Experimental results

Q: What linear thermal expansion coefficient has been measured for Ag (800 K)?
A: 23.4 10⁻⁶/K.

Q: What linear thermal expansion coefficient has been measured for LiNbO3 (along c, 600 K)?
A: 2 10⁻⁶/K.